Values from experiment

In the laboratory, Nd2O3 (P-3m1, at 589.3 nm, A, in the basal plane) shows a refractive index of 2.11.
According to lab measurements, BaTiO3 (at 633 nm, along c) has a refractive index of 2.365.
According to lab measurements, Na2MgAlF7 (Imma, at 589 nm, weberite, greatest principal value) has a refractive index of 1.35.
In the laboratory, ZnSe (at 3390 nm) shows a refractive index of 2.44.
In the laboratory, YAlO3 (at 587.6 nm, least principal value) shows a refractive index of 1.94.
In the laboratory, Fe2O3 (293 K) shows a refractive index of 3.042.
In the laboratory, C (Fd-3m, at 486 nm, diamond, relative to air, 293 K) shows a refractive index of 2.435.
In the laboratory, Zn4Si2O7(OH)2(H2O) (at 589 nm, hemimorphite, yellow light, middle principal value) shows a refractive index of 1.617.
In the laboratory, Se (amorphous, at 819 nm) shows a refractive index of 2.589.
According to lab measurements, NaCl (transparent region) has a refractive index of 1.54.
In the laboratory, Ca3Al2Si3O12 (Ia-3d, at 589 nm, grossular garnet) shows a refractive index of 1.744.
According to lab measurements, SrF2 (at 1000 nm) has a refractive index of 1.43.
In the laboratory, Se (P3121, at 589 nm, trigonal, in the basal plane) shows a refractive index of 3.
In the laboratory, Se (at 281 nm, in the basal plane) shows a refractive index of 1.9.
In the laboratory, Ca3Al2O6(H2O)18 (at 589 nm, orthorhombic, middle principal value) shows a refractive index of 1.489.
According to lab measurements, CdS (at 1150 nm, along c) has a refractive index of 2.34.